{"formula": "SiC (4H, acceptor, electron trap, one of two levels, for Ti)", "source": "measured", "defect level below the conduction band [eV]": 0.11}
{"formula": "Si (nitrogen-related deep level, before annealing, for N)", "source": "measured", "defect level below the conduction band [eV]": 0.2}
{"formula": "InP (optical threshold for electron emission, probably Cr3+/Cr2+ acceptor, for Cr)", "source": "measured", "defect level below the conduction band [eV]": 0.47}
{"formula": "Ge (substitutional Cu, acceptor, 2-/3- transition, for Cu, 183 K)", "source": "measured", "defect level below the conduction band [eV]": 0.259}
{"formula": "Si (donor, 0/+ transition, level E3, for substitutional carbon-hydrogen complex)", "source": "measured", "defect level below the conduction band [eV]": 0.15}
{"formula": "Ge (acceptor, second of three levels, for Ag)", "source": "measured", "defect level below the conduction band [eV]": 0.28}
{"formula": "SiC (6H, donor, for P)", "source": "measured", "defect level below the conduction band [eV]": 0.085}
{"formula": "InSb (deep donor level, thermal ionisation energy, for Cr)", "source": "measured", "defect level below the conduction band [eV]": 0.074}
{"formula": "C (diamond, donor, nearest-neighbour substitutional pair, for nitrogen pair (A centre))", "source": "measured", "defect level below the conduction band [eV]": 4}
{"formula": "Ge (double donor, neutral charge state, substitutional, for Se)", "source": "measured", "defect level below the conduction band [eV]": 0.268}
{"formula": "Si (polycrystal, acceptor level, p-type multicrystalline Si, for FeB pair)", "source": "measured", "defect level below the conduction band [eV]": 0.29}
{"formula": "Si (double donor, deeper level, Czochralski Si, for oxygen-related thermal donor)", "source": "measured", "defect level below the conduction band [eV]": 0.13}
{"formula": "Si (donor, Nb implanted, for Nb)", "source": "measured", "defect level below the conduction band [eV]": 0.62}
{"formula": "Ge (double acceptor, second level (-/2-), for Mn)", "source": "measured", "defect level below the conduction band [eV]": 0.37}
{"formula": "GaAs (Cr2+ to Cr3+ + electron in conduction band, optical threshold, semi-insulating, for Cr, 82 K)", "source": "measured", "defect level below the conduction band [eV]": 0.73}
{"formula": "Ge (donor, (0/+) transition, bond-centred H, for H)", "source": "measured", "defect level below the conduction band [eV]": 0.11}